Values from experiment

CrSb (P63/mmc, NiAs type, for Cr-Sb) | measured | bond length 2.74 Å
NdPt4Ge12 (Im-3, filled skutterudite, for Nd-Ge) | measured | bond length 3.3142 Å
Ba (for Ba-Ba) | measured | bond length 4.34 Å
Tc8Br13(H2O)2 (P21/c, shortest Tc-Tc, multiple bond, for Tc-Tc) | measured | bond length 2.146 Å
CaPd(CN)4(H2O)5 (C4-N4, uncertainty about 0.05 A, for C-N) | measured | bond length 1.11 Å
Pt (Fm-3m, (111) face, fcc, on (111) surface, for Pt-Pt, 4 K) | measured | bond length 2.78 Å
CaFe2(OH)(PO4)2 (Pbam, melonjosephite, mean distance, for Fe-O) | measured | bond length 2.07 Å
BaCoO3 (BaNiO3 type, metal-metal distance along columns of face-sharing CoO6 octahedra, for Co-Co) | measured | bond length 2.38 Å
W6Cl18 (approximate, within W6 cluster, for W-W) | measured | bond length 2.9 Å
Ba1.14Mo8O16 (triclinic, Mo(2)-O(1), regular clusters, for Mo-O) | measured | bond length 2.053 Å
Ba3Si4Ta6O26 (shortest Si-O, Si-O(4), for Si-O) | measured | bond length 1.61 Å
YBa2Cu3O7 (shortest Cu-O, square planar ribbon at basal planes, for Cu-O, along c) | measured | bond length 1.85 Å
BaBr2 (Pnma, PbCl2 type, mean over 9-coordinate shell, for Ba-Br) | measured | bond length 3.38 Å
SrLaNiO4 (K2NiF4 type, four short bonds of elongated octahedron, for Ni-O, in the basal plane) | measured | bond length 1.91 Å
Al0.015V0.985O2 (M2 (monoclinic), average, V(1) site, for V-O) | measured | bond length 1.945 Å
SiO2 (high cristobalite (cubic), for Si-O, 573 K) | measured | bond length 1.61 Å
Co(NH3)6ZnCl4Cl (Pnma, to N(4) site, for Co-N) | measured | bond length 1.974 Å
U2AlCu3 (P63/mmc, MgZn2 type, for Al-Cu) | measured | bond length 2.507 Å
MnTe (F-43m, sphalerite (B3), for Mn-Te) | measured | bond length 2.744 Å
KMnCl3(H2O)2 (P-1, triclinic, O2 site, for Mn-O) | measured | bond length 2.187 Å
Ag3AsS3 (R3c, for As-S) | measured | bond length 2.25 Å
In2Na5Te6 (Cmc21, for Te-Te) | measured | bond length 2.86 Å
GaAs (for Ga-As) | measured | bond length 2.44 Å
BeF2 (amorphous, for Be-F) | measured | bond length 1.5 Å
NbO (cubic, for Nb-Nb) | measured | bond length 2.98 Å
CsF (for Cs-F) | measured | bond length 3.005 Å
NaF (Fm-3m, rocksalt, for Na-F, 293 K) | measured | bond length 2.317 Å
Ni2SiO4 (Pnma, olivine, mean of M(1) octahedron, for Ni-O) | measured | bond length 2.076 Å
MnP4 (monoclinic 8-layer (8L), metal-metal pair distance, for Mn-Mn) | measured | bond length 2.941 Å
NaBr (Fm-3m, NaCl structure, half the experimental lattice constant, for Na-Br) | measured | bond length 2.99 Å
AuCd (Pmma, AuCd type (oP4), for Au-Cd) | measured | bond length 2.89 Å
SiO2 (Cc, α-tridymite, Si12 site, mean over SiO4 tetrahedron, for Si-O) | measured | bond length 1.596 Å